As measured, GaP (F-43m, zincblende, recombination centre, Cd on Ga site, O on P site, for Cd-O pair) is found to have a defect level below the conduction band of 0.4 eV.
Si (donor, singly ionized pair, for S pair) was studied experimentally, and its defect level below the conduction band equals 0.38 eV.
As measured, Si (donor, optical transition Fe2 0 to Fe2+, for Fe2 pair) is found to have a defect level below the conduction band of 0.67 eV.
As measured, SiC (R3m, 27R, donor, heavily doped, nitrogen concentration about 3e18 cm-3, for N) is found to have a defect level below the conduction band of 0.03 eV.
As measured, GaAs (EL2 electron trap, n-type, after rapid thermal processing, for As antisite (EL2)) is found to have a defect level below the conduction band of 0.82 eV.
As measured, Ge (acceptor, substitutional, for Au) is found to have a defect level below the conduction band of 0.04 eV.
Ge (donor, ionisation energy, for Sb) was studied experimentally, and its defect level below the conduction band equals 0.0096 eV.
As measured, SiC (4H, acceptor, Z1- level of Z1/2, activation energy, for C vacancy) is found to have a defect level below the conduction band of 0.67 eV.
Si (diamond, acceptor, for trivacancy) was studied experimentally, and its defect level below the conduction band equals 0.075 eV.
GaN (acceptor, Fe3+/2+ transition, for Fe) was studied experimentally, and its defect level below the conduction band equals 0.68 eV.
As measured, Si (acceptor, for Fe-B pair) is found to have a defect level below the conduction band of 0.26 eV.
As measured, Si (ion-implanted at Si-SiO2 interface, for Cs) is found to have a defect level below the conduction band of 0.3 eV.
As measured, SiC (P63mc, film, 4H, donor, EH6/7 centre, for C vacancy) is found to have a defect level below the conduction band of 1.55 eV.
As measured, Ge (shallow dislocation level, for dislocation) is found to have a defect level below the conduction band of 0.09 eV.
As measured, KBr (optical photoionisation threshold of F' centre, leaving F centre plus free electron, for F' centre (halogen vacancy with two electrons)) is found to have a defect level below the conduction band of 0.9 eV.
RbCl (donor, thermal dissociation energy W from exp(-W/2kT), additively coloured crystal, for F centre) was studied experimentally, and its defect level below the conduction band equals 1.7 eV.